Measured properties

Measurements on Th yield a pressure derivative of the bulk modulus of 6.6.
By experiment, one obtains for CdTe (F-43m, zincblende) a pressure derivative of the bulk modulus of 4.2.
Measurements on CaMgSi2O6 (C2/c, diopside, isothermal, 298 K) yield a pressure derivative of the bulk modulus of 3.8.
By experiment, one obtains for C70 (rhombohedral, extrapolated to zero pressure; phase may be monoclinic, 293 K) a pressure derivative of the bulk modulus of 10.6.
By experiment, one obtains for Ge38Sb8I8 (Murnaghan fit) a pressure derivative of the bulk modulus of 4.5.
By experiment, one obtains for Fe3C (Pnma, powder, cementite, compression to 73 GPa, 300 K) a pressure derivative of the bulk modulus of 5.2.
Measurements on Al2O3 (polycrystal, isothermal bulk modulus, up to 4 kbar, 298 K) yield a pressure derivative of the bulk modulus of 3.99.
Measurements on Na (isothermal, 298 K) yield a pressure derivative of the bulk modulus of 3.62.
Measurements on SiO2 (quartz, 298 K) yield a pressure derivative of the bulk modulus of 6.5.
Measurements on GaSb (F-43m, zincblende) yield a pressure derivative of the bulk modulus of 4.78.
By experiment, one obtains for LiF (Fm-3m, rock salt, isothermal, from single-crystal constants, 298 K) a pressure derivative of the bulk modulus of 4.52.
By experiment, one obtains for PbTe (6-coordinated) a pressure derivative of the bulk modulus of 5.4.
Measurements on ZnF2 (P42/mnm, rutile, adiabatic modulus, Hill average from single-crystal elastic constants, 296 K) yield a pressure derivative of the bulk modulus of 4.55.
Measurements on Pt yield a pressure derivative of the bulk modulus of 5.18.
Measurements on Pa (I4/mmm, Pa-I, body-centered tetragonal, isothermal, Birch-Murnaghan fit, 298 K) yield a pressure derivative of the bulk modulus of 3.4.
Measurements on KCl (6-coordinated) yield a pressure derivative of the bulk modulus of 5.4.
By experiment, one obtains for Xe (hcp) a pressure derivative of the bulk modulus of 4.9.
By experiment, one obtains for C60 (fcc, fitted with B(0) = 9.6 GPa, 298 K) a pressure derivative of the bulk modulus of 19.
Measurements on NaCl (isothermal, corrected from adiabatic, 800 K) yield a pressure derivative of the bulk modulus of 6.13.
Measurements on AgCl (Fm-3m, rock salt, adiabatic modulus, 300 K) yield a pressure derivative of the bulk modulus of 6.57.
Measurements on Fe2SiO4 (γ (ringwoodite), isothermal) yield a pressure derivative of the bulk modulus of 4.1.
By experiment, one obtains for Mg2SiO4 (Imma, wadsleyite, adiabatic) a pressure derivative of the bulk modulus of 4.5.
By experiment, one obtains for MnO (powder, manganosite, isothermal) a pressure derivative of the bulk modulus of 4.8.
By experiment, one obtains for MgAl2O4 (adiabatic, 298 K) a pressure derivative of the bulk modulus of 4.3.
By experiment, one obtains for CaF2 (isothermal, approximate) a pressure derivative of the bulk modulus of 4.9.
By experiment, one obtains for Al2O3 (adiabatic, 298 K) a pressure derivative of the bulk modulus of 4.32.
Measurements on BN (F-43m, zincblende) yield a pressure derivative of the bulk modulus of 4.
Measurements on H2O (ice VII/VIII, Birch-Murnaghan, extrapolated to zero pressure, 300 K) yield a pressure derivative of the bulk modulus of 4.7.
Measurements on Mn (isothermal) yield a pressure derivative of the bulk modulus of 6.6.
Measurements on ThS (powder, isothermal) yield a pressure derivative of the bulk modulus of 5.4.
Measurements on Mg0.60Fe0.40O (polycrystal, magnesiowüstite, data to 0.5 GPa) yield a pressure derivative of the bulk modulus of 6.2.
By experiment, one obtains for Gd (equation-of-state fit to 106 GPa) a pressure derivative of the bulk modulus of 4.31.